BiOBr (powder, tetragonal, particles with dominant {010} facets, UV-vis diffuse reflectance) | measured | optical gap 2.95 eV
Fe2O3 (R-3c, film, α, annealed, indirect-type plot, 250 nm film on silica, optical absorption Tauc plot) | measured | optical gap 2.2 eV
B (R-3m, beta-rhombohedral, probes parallel to (101) planes, from maximum slope, impure sample, photoconductivity edge) | measured | optical gap 1.41 eV
ZnO (film, nanostructured hydrothermal film on seeded glass, UV-visible absorption) | measured | optical gap 3.28 eV
ZnS (amorphous, film, sol-gel dip-coated, from absorption threshold wavelength, UV-visible absorption edge, 298 K) | measured | optical gap 3.68 eV
CeRu4As12 (Im-3, filled skutterudite, optical) | measured | optical gap 0.1 eV
WS2 (film, indirect, Tauc plot) | measured | optical gap 1.17 eV
Cu3AsS4 (photoconductivity, 300 K) | measured | optical gap 1.24 eV
Si (amorphous, film, hydrogenated (a-Si:H), nitrogen-doped by air leak, deposited at 370 C, Tauc extrapolation) | measured | optical gap 1.7 eV
InAs (minimum photon energy for interband absorption, 298 K) | measured | optical gap 0.35 eV
CdTe (film, absorption edge, evaporated, substrate at 20 C, optical absorption) | measured | optical gap 1.4 eV
AgGaGe2Se6 (photon energy at absorption coefficient 300 cm-1, optical absorption edge, 100 K) | measured | optical gap 2.32 eV
Bi2S3 (film, sputtered at 300 C, 0.75 cm from deposition centre (thickest), Tauc plot) | measured | optical gap 1.76 eV
ZnO (approximate one-photon absorption edge) | measured | optical gap 3.5 eV
RhP2 (powder, approximate, diffuse reflectance, 298 K) | measured | optical gap 1.0 eV
GaAs (amorphous, film, stoichiometric film, sputtered Ga with arsine, may contain hydrogen, spectrophotometry) | measured | optical gap 1.1 eV
CdS0.64Te0.36 (film, direct, co-sputtered film, Tauc plot) | measured | optical gap 1.8 eV
CsBr (optical, 300 K) | measured | optical gap 7.5 eV
Si (amorphous, film, hydrogenated, 8% H2, glow discharge in silane) | measured | optical gap 1.67 eV
AuTeI (approximate value, spectral reflectance) | measured | optical gap 0.9 eV
Pb0.94Mn0.06Te (n-type, infrared absorption, 298 K) | measured | optical gap 0.35 eV
SrTaO2N (powder, perovskite-type, diffuse reflectance) | measured | optical gap 2.2 eV
Bi2Se3 (Sb2Te3 type, n-type, corrected for free carriers and Burstein shift, optical transmission and reflection, in the basal plane) | measured | optical gap 0.21 eV
Dy2S3 (I-43d, γ, Th3P4-defect structure, optical absorption edge) | measured | optical gap 3.0 eV
Cu2O (film, direct, 140 nm thick film, average of three samples, Tauc plot) | measured | optical gap 2.03 eV
TiO2 (P42/mnm, rutile, bulk) | measured | optical gap 3.03 eV
TiO2 (I41/amd, film, anatase, doped with 2.67 at% Nb, annealed at 400 °C) | measured | optical gap 3.13 eV
Ti0.9379Co0.0621O2 (film, optical reflectance, 298 K) | measured | optical gap 3.39 eV
AgCl (indirect exciton gap, below band gap by exciton binding energy) | measured | optical gap 3.25 eV
TiO2 (Pbca, brookite) | measured | optical gap 3.11 eV
HfO2 (film, doped with Tb or Eu, spray-deposited film) | measured | optical gap 5.4 eV
V2O5 (film, polycrystalline, substrate at 300 C) | measured | optical gap 2.38 eV